Reported measurements

Researchers measured Cu (298 K) and found that its thermal conductivity is 406 W/(m K).
Researchers measured BeO (ceramic, pure, hot pressed, 298 K) and found that its thermal conductivity is 216 W/(m K).
Researchers measured Ba7.77Al15.16Si31.07 (clathrate, lattice part, electronic part subtracted by Wiedemann-Franz, 298 K) and found that its thermal conductivity is 1.2 W/(m K).
Researchers measured Fe (nominal value of certified reference material, 293 K) and found that its thermal conductivity is 78 W/(m K).